Ge (substitutional acceptor, for In) was studied experimentally, and its defect level above the valence band equals 11.99 meV.